Experiments find that Ag0.987Pb0.013 (for Pb, 978 to 1048 K) has an activation energy of diffusion of 161.2 kJ/mol.
Experiment gives UO2 (Fm-3m, fluorite, low temperature, interstitialcy mechanism, for O) an activation energy of diffusion of 112 kJ/mol.
Experiment gives Mg1.8Fe0.2SiO4 (olivine, in H2/H2O, prefactor depends on oxygen pressure, for O, along [001], 1363 to 1773 K) an activation energy of diffusion of 318 kJ/mol.
Experiment gives V (Im-3m, bcc, for O) an activation energy of diffusion of 123 kJ/mol.
Experiment gives Mo (chemical diffusion, for N, 1773 to 2273 K) an activation energy of diffusion of 115.6 kJ/mol.
Experiments find that BaO (for Ba, 1223 to 1373 K) has an activation energy of diffusion of 271.23 kJ/mol.
Experiments find that Cu0.454Ni0.546 (polycrystal, for Ni, 1258 to 1483 K) has an activation energy of diffusion of 279.7 kJ/mol.
Experiments find that Ti (β, low-temperature term of two-exponential fit, for Co, 1200 to 1900 K) has an activation energy of diffusion of 130 kJ/mol.
Experiment gives Cu2O (for O) an activation energy of diffusion of 164.54 kJ/mol.
Experiments find that Ca (for Fe, 823 to 1073 K) has an activation energy of diffusion of 125 kJ/mol.
Experiment gives Ti (Ti matrix of rapidly solidified Ti-5Sn-3Y (wt%), derived from Y5Sn3 particle coarsening via modified LSW model, for Y) an activation energy of diffusion of 272 kJ/mol.
Experiments find that Ag0.9344Cu0.0656 (polycrystal, for Ag, 973 to 1163 K) has an activation energy of diffusion of 182.1 kJ/mol.
Experiments find that Pu0.966Ga0.034 (polycrystal, δ, 1.0 wt% Ga, for Pu, 613 to 781 K) has an activation energy of diffusion of 152 kJ/mol.
Experiment gives Co (polycrystal, ferromagnetic range, for Mn, 1133 to 1378 K) an activation energy of diffusion of 232.4 kJ/mol.
Experiment gives KBr (for Tl, 623 to 783 K) an activation energy of diffusion of 194 kJ/mol.
Experiment gives Fe (Im-3m, α, for B) an activation energy of diffusion of 79.56 kJ/mol.